Laboratory data

According to lab measurements, Mn3Al2(SiO4)3 (Ia-3d, spessartite (garnet)) has a melting point of 1200 °C.
According to lab measurements, Re has a melting point of 3140 °C.
According to lab measurements, K2UO4 (orthorhombic) has a melting point of 1620 °C.
In the laboratory, CaSiO3 (pseudo-wollastonite) shows a melting point of 1540 °C.
In the laboratory, W2Zr shows a melting point of 2150 °C.
In the laboratory, Ti2Pd3 (incongruent) shows a melting point of 1330 °C.
In the laboratory, ZrN (cubic) shows a melting point of 2980 °C.
In the laboratory, Mn (Im-3m, bcc) shows a melting point of 1250 °C.
In the laboratory, CaS (approximate value) shows a melting point of 2450 °C.
In the laboratory, Be(BH4)2 (under pressure, sublimes at 1 atm) shows a melting point of 123 °C.
In the laboratory, Mg(NO3)2(H2O)6 (P21/c) shows a melting point of 89 °C.
According to lab measurements, GeS2 (orthorhombic, in sealed ampoules) has a melting point of 825 °C.
According to lab measurements, Cr3B4 (orthorhombic) has a melting point of 2070 °C.
In the laboratory, MgO (face-centered cubic) shows a melting point of 2800 °C.
According to lab measurements, GeSe (approximate) has a melting point of 667 °C.
According to lab measurements, TlCl (cubic) has a melting point of 427 °C.
In the laboratory, Nb shows a melting point of 2470 °C.
In the laboratory, ZnIn2Se4 (incongruent) shows a melting point of 960 °C.
According to lab measurements, Sb2Se3 (Pnma) has a melting point of 615 °C.
According to lab measurements, MnNb2O6 (Pbcn, columbite) has a melting point of 1540 °C.
In the laboratory, Ir (Fm-3m, fcc) shows a melting point of 2450 °C.
In the laboratory, NH4NO3 (ammonia niter) shows a melting point of 170 °C.
In the laboratory, KTiCl3 shows a melting point of 762 °C.
In the laboratory, Mg2Ni (incongruent) shows a melting point of 760 °C.